Reported measurements

- FeGe (cubic, helimagnetic ordering (long-period helix)): Néel temperature (measured) 279 K
- ErAs (film, 250 A epitaxial film): Néel temperature (measured) 4.8 K
- Fe57Mn38Ni5: Néel temperature (measured) 403 K
- Cr0.86Ru0.14: Néel temperature (measured) 308 K
- TbFe2Si2 (I4/mmm, ThCr2Si2 type, Tb sublattice ordering): Néel temperature (measured) 5.5 K
- DyMnO3 (Mn sublattice, incommensurate collinear order): Néel temperature (measured) 39 K
- Sm2CuO4 (T' structure, Sm moment ordering, undoped non-superconducting): Néel temperature (measured) 6 K
- CsNiCl3: Néel temperature (measured) 4.8 K
- FeF3: Néel temperature (measured) 363 K
- CoBr2(H2O)2: Néel temperature (measured) 9.4 K
- DyFeO3 (Dy sublattice ordering): Néel temperature (measured) 4.5 K
- GdFe2Si2: Néel temperature (measured) 8.4 K
- K3Fe5F15: Néel temperature (measured) 120 K
- FeP (Pnma): Néel temperature (measured) 125 K
- PrFeO3 (perovskite): Néel temperature (measured) 707 K
- MnBr2 (P-3m1, CdI2 type, zero field): Néel temperature (measured) 2.3 K
- TbMn2Ge2 (I4/mmm, ThCr2Si2 type, Mn sublattice ordering; ferrimagnetic below 95 K): Néel temperature (measured) 414 K
- MnAu2: Néel temperature (measured) 373 K
- Cr3S4 (monoclinic defect NiAs-Cd(OH)2 type): Néel temperature (measured) 280 K
- Tb (helical order): Néel temperature (measured) 230 K
- GdBa2Cu3O7 (Gd sublattice): Néel temperature (measured) 2.2 K
- PrBa2Cu3O7 (Pr ordering, approximate): Néel temperature (measured) 17 K
- NiO (f.c.c., weighted mean of several measurement methods): Néel temperature (measured) 515 K
- YbFeO3: Néel temperature (measured) 632 K